{"formula": "TbOCl (P4/nmm, for Tb)", "source": "measured", "effective paramagnetic moment [μB]": 9.84}
{"formula": "CuS (polycrystal, covellite, Curie-like region below 150 K, averaged over all Cu, attributed to defects, for Cu)", "source": "measured", "effective paramagnetic moment [μB]": 0.2}